Values from experiment

formula & method & magnetic order \\
\hline
Ni2MnGa0.68Al0.32 (Fm-3m, L2_1, quenched, L2_1 ordering not suppressed) & experiment & ferromagnetic \\
GdScGe (I4/mmm, CeScSi type) & experiment & ferromagnetic \\
Ba2CoGe2O7 (weak in-plane ferromagnetic component) & experiment & antiferromagnetic \\
NaMnO2 (C2/m, monoclinic, distorted α-NaFeO2 type, antiferromagnetic layers, triclinic below ordering temperature) & experiment & antiferromagnetic \\
CsCoBr3 (P63/mmc, below 15 K; antiferromagnetic from 15 to 28 K) & experiment & ferrimagnetic \\
Gd2Mo2O7 (Fd-3m, pyrochlore, nominal, oxygen content 7-x) & experiment & ferromagnetic \\
CoFeNiAl (Im-3m, polycrystal, bcc) & experiment & ferromagnetic \\
Rb2CuCl4(H2O)2 (tetragonal) & experiment & ferromagnetic \\
Bi2Fe4O9 & experiment & antiferromagnetic \\
Eu2CuO4 & experiment & antiferromagnetic \\
Mn (α) & experiment & antiferromagnetic \\
KFeF4 & experiment & antiferromagnetic \\
LuMnO3 (hexagonal) & experiment & antiferromagnetic \\
HoMo6S8 (below the reentrant transition) & experiment & ferromagnetic \\
NdMg3 & experiment & antiferromagnetic \\
CrCl2 & experiment & antiferromagnetic \\
UNiAlH2 (hydride, approximate H content) & experiment & antiferromagnetic \\
Ho (conical spiral, below 19.6 K) & experiment & ferromagnetic \\
TbCo2Ge2 (I4/mmm, CeAl2Si2 type) & experiment & antiferromagnetic \\
Fe2NiGa & experiment & ferromagnetic \\
Cr(H2O)(NH3)5Cr(CN)6 & experiment & ferromagnetic \\
Ba2CaOsO6 (Fm-3m, double perovskite) & experiment & antiferromagnetic \\
Nd0.5Sr0.5MnO3 (CE-type, charge-ordered, below 150 K) & experiment & antiferromagnetic \\
Fe3F8(H2O)2 (canted at low temperature, weak parasitic ferromagnetism) & experiment & antiferromagnetic \\